- U (polycrystal, γ, for U, 1076 to 1342 K): activation energy of diffusion (experimental) 28.5 kcal/mol
- Ti (polycrystal, β, lower-energy term of two, for V, 1173 to 1818 K): activation energy of diffusion (experimental) 32.2 kcal/mol
- AgCl (for I): activation energy of diffusion (experimental) 36.2 kcal/mol
- Zr (polycrystal, α, for Ag, 1037 to 1120 K): activation energy of diffusion (experimental) 44.7 kcal/mol
- Si (for P): activation energy of diffusion (experimental) 81 kcal/mol
- Fe (Im-3m, α, δ, paramagnetic state, for Fe, 1081 to 1765 K): activation energy of diffusion (experimental) 57.5 kcal/mol
- CoO (polycrystal, for Co, 1073 to 1623 K): activation energy of diffusion (experimental) 34.5 kcal/mol
- Cr0.049Ni0.951 (polycrystal, for Ni, 1223 to 1523 K): activation energy of diffusion (experimental) 60.5 kcal/mol
- Ti (polycrystal, β, first of two listed Arrhenius terms, for Mn, 1173 to 1873 K): activation energy of diffusion (experimental) 33.7 kcal/mol
- Ti0.17U0.83 (γ, intrinsic diffusivity, 16.5-18 at% Ti, for Ti, 1223 to 1348 K): activation energy of diffusion (experimental) 40 kcal/mol
- Zr (polycrystal, β, for Ce, 1153 to 1873 K): activation energy of diffusion (experimental) 41.4 kcal/mol
- ThO2 (Fm-3m, polycrystal, fluorite, high-energy (normal diffusion) stage, Xe introduced by fast-neutron irradiation, for Xe): activation energy of diffusion (experimental) 106 kcal/mol
- Ni (for Ni): activation energy of diffusion (experimental) 64 kcal/mol
- Fe (polycrystal, α, for V, 1028 to 1148 K): activation energy of diffusion (experimental) 55.4 kcal/mol
- Nb0.54Ti0.46 (polycrystal, for Nb, 1473 to 2073 K): activation energy of diffusion (experimental) 64 kcal/mol
- Zr0.85Ca0.15O1.85 (ZrO2 stabilised with 15 mol% CaO, for Zr): activation energy of diffusion (experimental) 93 kcal/mol
- Al (polycrystal, for Al, 603 to 733 K): activation energy of diffusion (experimental) 30.5 kcal/mol
- Ti0.8V0.2 (polycrystal, for U, 1173 to 1673 K): activation energy of diffusion (experimental) 39.3 kcal/mol
- Zr (polycrystal, β, for C, 1143 to 1523 K): activation energy of diffusion (experimental) 31.8 kcal/mol
- Ag (for Co): activation energy of diffusion (experimental) 60 kcal/mol
- Fe0.962Ni0.038 (γ, 0.06 wt% C, for Ni, 1323 to 1573 K): activation energy of diffusion (experimental) 65.6 kcal/mol
- Ag0.4718Mg0.5282 (polycrystal, for Ag, 773 to 973 K): activation energy of diffusion (experimental) 36.7 kcal/mol
- Li (polycrystal, 92.5% purity, for Zn, 333 to 448 K): activation energy of diffusion (experimental) 12.98 kcal/mol
- Ti0.976Fe0.024 (β, for Fe, 1273 to 1573 K): activation energy of diffusion (experimental) 41.2 kcal/mol